{"formula": "Si0.8Ge0.2 (bulk alloy, approximate, 298 K)", "source": "experimental", "thermal conductivity [W/(m K)]": 9}
{"formula": "CrN (293 K)", "source": "experimental", "thermal conductivity [W/(m K)]": 11.9}
{"formula": "Cd (distorted hexagonal, 373 K)", "source": "experimental", "thermal conductivity [W/(m K)]": 95}
{"formula": "U (473 K)", "source": "experimental", "thermal conductivity [W/(m K)]": 29.7}
{"formula": "Bi2Te3 (lattice part, 300 K)", "source": "experimental", "thermal conductivity [W/(m K)]": 1.5}
{"formula": "Si (high-resistivity)", "source": "experimental", "thermal conductivity [W/(m K)]": 150}
{"formula": "SiC (ceramic, 1 wt% Be additive, 2% porosity, 298 K)", "source": "experimental", "thermal conductivity [W/(m K)]": 260}
{"formula": "Bi2Te3 (n-type, n(77 K) = 3e17 cm-3, 80 K)", "source": "experimental", "thermal conductivity [W/(m K)]": 6.4}
{"formula": "BaAl2Si2O8 (celsian, 1673 K)", "source": "experimental", "thermal conductivity [W/(m K)]": 2.9}
{"formula": "Cu (electronic part, phonon-limited, high-temperature value above Debye temperature)", "source": "experimental", "thermal conductivity [W/(m K)]": 385}
{"formula": "Cr (298 K)", "source": "experimental", "thermal conductivity [W/(m K)]": 93.8}
{"formula": "SrHfO3 (ceramic, orthorhombic perovskite, 91% dense, 298 K)", "source": "experimental", "thermal conductivity [W/(m K)]": 4.54}
{"formula": "C (graphite, pyrolytic, along c, 400 K)", "source": "experimental", "thermal conductivity [W/(m K)]": 7}
{"formula": "W (solid at melting point, 3695 K)", "source": "experimental", "thermal conductivity [W/(m K)]": 95}
{"formula": "Ta", "source": "experimental", "thermal conductivity [W/(m K)]": 54.3}
{"formula": "MgO (polycrystal, 98% dense, 300 K)", "source": "experimental", "thermal conductivity [W/(m K)]": 48}
{"formula": "Be2C (298 K)", "source": "experimental", "thermal conductivity [W/(m K)]": 43}
{"formula": "Zn4Sb3 (298 K)", "source": "experimental", "thermal conductivity [W/(m K)]": 0.9}
{"formula": "ZrN (Fm-3m, NaCl type)", "source": "experimental", "thermal conductivity [W/(m K)]": 28.2}
{"formula": "Ti0.915Nb0.085O2 (I41/amd, film, anatase, 300 nm polycrystalline sputtered film, through-thickness, electrical conductivity below 3 S/m)", "source": "experimental", "thermal conductivity [W/(m K)]": 3.3}
{"formula": "Hg (solid, highest-purity specimen, 100 K)", "source": "experimental", "thermal conductivity [W/(m K)]": 32}
{"formula": "Bi", "source": "experimental", "thermal conductivity [W/(m K)]": 7.62}
{"formula": "Dy (in the basal plane, 200 K)", "source": "experimental", "thermal conductivity [W/(m K)]": 9.3}
{"formula": "Gd2Zr2O7 (Fd-3m, ceramic, pyrochlore, 973 K)", "source": "experimental", "thermal conductivity [W/(m K)]": 1.6}
{"formula": "ZnGeP2 (along c)", "source": "experimental", "thermal conductivity [W/(m K)]": 36}
{"formula": "SrZrO3 (1273 K)", "source": "experimental", "thermal conductivity [W/(m K)]": 2.08}
{"formula": "Al2O3 (ceramic, 99.9% alumina)", "source": "experimental", "thermal conductivity [W/(m K)]": 38.9}
{"formula": "Sn (β, 300 K)", "source": "experimental", "thermal conductivity [W/(m K)]": 66.6}
{"formula": "Ni (fcc)", "source": "experimental", "thermal conductivity [W/(m K)]": 88.5}
{"formula": "Al2O3 (ceramic, dense alumina, approximate)", "source": "experimental", "thermal conductivity [W/(m K)]": 25.6}
{"formula": "Sn38Sb8I8 (Pm-3n, type I clathrate, 300 K)", "source": "experimental", "thermal conductivity [W/(m K)]": 0.7}
{"formula": "As (R-3m, α, 300 K)", "source": "experimental", "thermal conductivity [W/(m K)]": 50}